In the laboratory, MnSeO3(H2O)2 (P21/c, at 589 nm, monoclinic, middle principal value) shows a refractive index of 1.674.

According to lab measurements, H3PO4 (at 589 nm, least principal value) has a refractive index of 1.455.

According to lab measurements, CaF2 (Fm-3m, at 589.3 nm, fluorite, 297 K) has a refractive index of 1.4338.

According to lab measurements, MnWO4 (hübnerite, least principal value) has a refractive index of 2.17.

According to lab measurements, RbV(SO4)2(H2O)12 (cubic alum, violet light) has a refractive index of 1.4799.

According to lab measurements, BaTiO3 (at 632.8 nm, in the basal plane, 298 K) has a refractive index of 2.4164.

In the laboratory, CaTiO3 (perovskite, mean index) shows a refractive index of 2.34.

According to lab measurements, Cd3Al2(SiO4)3 (at 589 nm) has a refractive index of 1.817.